Task: give the experimental result for BaTi4O9 (ceramic, at 6 GHz).
Answer: static permittivity 39.5

Task: give the experimental result for ZnO (hexagonal 6mm, unclamped (constant stress), along c).
Answer: static permittivity 12.64

Task: give the experimental result for LiNbO3 (film, at 1 MHz, <0001> textured polycrystalline film, 0.60 um thick, sputtered in Ar + O2, 293 K).
Answer: static permittivity 29

Q: What static permittivity has been measured for FeCO3 (R-3c, siderite, at 1 MHz)?
A: 9.3.

Q: What static permittivity has been measured for Zn(NH4)2(SO4)2(H2O)6 (monoclinic, static (infinite wavelength), along b)?
A: 7.56.

Task: give the experimental result for Ca0.7Sm0.3Ti0.7Ga0.3O3 (ceramic, at microwave frequency).
Answer: static permittivity 51

Task: give the experimental result for PbNb2O6 (piezoelectric transducer material, density 5.9 g/cm3).
Answer: static permittivity 240

Q: What static permittivity has been measured for BeO (ceramic, at 10 GHz, 99.5% BeO ceramic, 298 K)?
A: 6.4.

Task: give the experimental result for AlN (ceramic, hot-pressed, at 1 MHz, 298 K).
Answer: static permittivity 8.5

Task: give the experimental result for KCl (293 K).
Answer: static permittivity 5.03

Task: give the experimental result for PbZr0.25Ti0.75O3 (film, (111)-textured sputtered film on Pt/Si, along [111]).
Answer: static permittivity 300

Task: give the experimental result for NaNO2 (at 500 kHz, along b, 298 K).
Answer: static permittivity 5.5

Q: What static permittivity has been measured for Bi0.5Na0.5TiO3 (ceramic)?
A: 324.

Q: What static permittivity has been measured for Ge (Fd-3m, diamond, 300 K)?
A: 16.2.

Q: What static permittivity has been measured for La2O3?
A: 30.

Q: What static permittivity has been measured for LiNbO3 (unclamped, in the basal plane)?
A: 84.1.